Reported measurements

Ca3PbO (Pm-3m, antiperovskite) | experimental | unit cell a = 4.847 Å
In0.53Ga0.47As (F-43m, zincblende) | experimental | unit cell a = 5.87 Å
K0.3Na0.7NbO3 (monoclinic perovskite, 273 K) | experimental | unit cell a = 5.643 Å, b = 3.932 Å, c = 5.613 Å
UO3 (β) | experimental | unit cell a = 10.34 Å, b = 14.33 Å, c = 3.91 Å
NdAu2Si2 (I4/mmm, powder, ThCr2Si2 type) | experimental | unit cell a = 4.28 Å
LiNbO3 (R3c, congruent composition, Li/Nb = 0.944) | experimental | unit cell a = 5.15 Å, c = 13.864 Å
WO3 (γ (monoclinic, P12_1/n1), 573 K) | experimental | unit cell a = 7.327 Å, b = 7.564 Å, c = 7.727 Å
Hg (R-3m, A10, hexagonal axes) | experimental | unit cell a = 3.458 Å, c = 6.684 Å
Cu2ZnSnS4 (kesterite (listed as stannite structure), 300 K) | experimental | unit cell a = 5.427 Å, c = 10.848 Å
Fe4.75Ni5.25S8 (pentlandite) | experimental | unit cell a = 10.095 Å
SnO (tetragonal) | experimental | unit cell a = 3.802 Å, c = 4.836 Å
PbCO3 (orthorhombic) | experimental | unit cell a = 6.13 Å, b = 8.48 Å, c = 5.173 Å
Cu5Zn8 (I-43m, gamma-brass type) | experimental | unit cell a = 8.869 Å
NiS2 (Pa-3, powder, pyrite type, annealed at 900 C and quenched) | experimental | unit cell a = 5.688 Å
PuFe2 (Fd-3m, MgCu2 type) | experimental | unit cell a = 7.176 Å
Pb3Pr(PO4)3 (I-43d, powder, eulytite) | experimental | unit cell a = 10.328 Å